## Na (derived from tabulated expansion, bulk modulus, density and specific heat)
Lab-measured results
Grüneisen parameter: 1.285

## Au (298 K)
Lab-measured results
Grüneisen parameter: 3.09

## CaF2 (thermal Grüneisen parameter)
Lab-measured results
Grüneisen parameter: 1.83

## W (bcc)
Lab-measured results
Grüneisen parameter: 1.8

## V
Lab-measured results
Grüneisen parameter: 1.5

## KBr (Fm-3m, rock salt, 300 K)
Lab-measured results
Grüneisen parameter: 1.448

## Cu
Lab-measured results
Grüneisen parameter: 1.96

## Cu (normal density)
Lab-measured results
Grüneisen parameter: 2

## KCl (800 K)
Lab-measured results
Grüneisen parameter: 1.43

## Mg2SiO4 (Fd-3m, spinel, from thermochemical data)
Lab-measured results
Grüneisen parameter: 1.2

## RbI (Fm-3m, NaCl structure, thermodynamic, 298 K)
Lab-measured results
Grüneisen parameter: 1.51

## LiF (Fm-3m, NaCl structure, 298 K)
Lab-measured results
Grüneisen parameter: 1.64

## B (β, high-temperature limit)
Lab-measured results
Grüneisen parameter: 1

## PbSe (Fm-3m, NaCl type)
Lab-measured results
Grüneisen parameter: 1.65

## Fe (thermodynamic gamma)
Lab-measured results
Grüneisen parameter: 1.65

## Ag (fcc)
Lab-measured results
Grüneisen parameter: 2.4